Values from experiment

Experiments find that CdHg(SCN)4 (at 1060 nm, tetragonal, d31) has a second-harmonic coefficient of 6.61 pm/V.
Experiments find that Ba2NaNb5O15 (d32) has a second-harmonic coefficient of -12 pm/V.
Experiments find that AgGaSe2 (I-42d, at 10600 nm, chalcopyrite, d36) has a second-harmonic coefficient of 33 pm/V.
Experiment gives ZnO (at 1058 nm, hexagonal, class 6mm, d15) a second-harmonic coefficient of 1.93 pm/V.
Experiments find that GdCa4O(BO3)3 (d31) has a second-harmonic coefficient of 0.2 pm/V.
Experiments find that KH2PO4 (point group -42m, d36) has a second-harmonic coefficient of 0.5 pm/V.
Experiments find that PbTiO3 (at 1064 nm, tetragonal, class 4mm, d15) has a second-harmonic coefficient of 33.3 pm/V.
Experiment gives LiIO3 (α, d31) a second-harmonic coefficient of 4.4 pm/V.